Experimental results

composition & method & elastic constant C66 [GPa] \\
\hline
AlPO4 (berlinite) & experiment & 28.4 \\
SnF2 (monoclinic, Cartesian axes 1 along a, 2 along b, 293 K) & experiment & 14.41 \\
CdSe (hexagonal, 298 K) & experiment & 14.3 \\
C (P63/mmc, graphite (hexagonal), from (c11-c12)/2) & experiment & 440 \\
FeSO4(H2O)7 (monoclinic, monoclinic, unique axis along z) & experiment & 5.6 \\
CuGeO3 (300 K) & experiment & 18.4 \\
U (α, 298 K) & experiment & 74.33 \\
CdS (hexagonal, class 6mm) & experiment & 16.2 \\
Mg0.84Fe0.16SiO3 (orthorhombic (bronzite)) & experiment & 78.5 \\
Mg (P63/mmc, hcp, from (c11-c12)/2) & experiment & 16.8 \\
SiO2 (P3121, α-quartz, constant electric field, 298 K) & experiment & 40.5 \\
Ti (hexagonal) & experiment & 35 \\